Experimental results

Be (at 800 nm, normal incidence, 290 K) was studied experimentally, and its reflectance equals 50 %.